Measured properties

compound	band gap (experimental) [eV]
GaN (P63mc, wurtzite, direct, 4.2 K)	3.5
CuBr (F-43m, zincblende, low-temperature data where available)	3.1
GaN (P63mc, wurtzite, 300 K)	3.44
Cu2O (convergence limit of yellow exciton series, exciton absorption series limit)	2.16